Experimental results

Experiment gives Au (listed as specific gravity) a density of 19 g/cm³.
Experiments find that SiO2 (amorphous, fused silica) has a density of 2.2 g/cm³.
Experiments find that Na2CO3(H2O)7 (Pbca, X-ray density) has a density of 1.6 g/cm³.
Experiment gives ZrSiO4 (I41/amd, zircon, nonmetamict, 298 K) a density of 4.7 g/cm³.